As measured, AgFe3(SO4)2(OH)6 (argentojarosite) is found to have a density of 3.66 g/cm³.
Bi (printed as specific gravity) was studied experimentally, and its density equals 9.781 g/cm³.
Na2C2 (288 K) was studied experimentally, and its density equals 1.575 g/cm³.
KSb (monoclinic) was studied experimentally, and its density equals 3.52 g/cm³.
Co (293 K) was studied experimentally, and its density equals 8.834 g/cm³.
LiAlSi2O6(H2O) (bikitaite) was studied experimentally, and its density equals 2.34 g/cm³.
Ag0.943Au0.057 was studied experimentally, and its density equals 11.03 g/cm³.
FeOOH (γ, lepidocrocite) was studied experimentally, and its density equals 4.09 g/cm³.
Ce2(SO4)3(H2O)9 (P63/m) was studied experimentally, and its density equals 2.83 g/cm³.
As measured, Co3S4 (Fd-3m, linnaeite) is found to have a density of 4.83 g/cm³.
Er2S3 (monoclinic, theoretical density) was studied experimentally, and its density equals 6.21 g/cm³.
As measured, FeIn2S4 (Fd-3m, indite (thiospinel)) is found to have a density of 4.588 g/cm³.
MgCO3 (magnesite) was studied experimentally, and its density equals 3.02 g/cm³.
NbC (fcc (γ)) was studied experimentally, and its density equals 7.82 g/cm³.
As measured, Pb0.7La0.3Ti0.925O3 (ceramic) is found to have a density of 7.41 g/cm³.
Ca3Si(OH)6(CO3)(SO4)(H2O)12 (P63, thaumasite) was studied experimentally, and its density equals 1.91 g/cm³.
As measured, CO2 (solid, 194 K) is found to have a density of 1.56 g/cm³.
PbCa3Zn4(SiO4)4 (P21/c, esperite, calculated from X-ray cell) was studied experimentally, and its density equals 4.25 g/cm³.
As measured, FeS2 (Pnnm, marcasite, specific gravity) is found to have a density of 4.92 g/cm³.
As measured, Sn (approximate, 298 K) is found to have a density of 7.29 g/cm³.
Ba2CaTeO6 (perovskite-type, X-ray density) was studied experimentally, and its density equals 6.04 g/cm³.
As measured, Ca3Al6Si2O16 (hexagonal) is found to have a density of 2.77 g/cm³.
C (graphite, theoretical full density) was studied experimentally, and its density equals 2.26 g/cm³.
As measured, TaBe2 (given as specific gravity) is found to have a density of 8.95 g/cm³.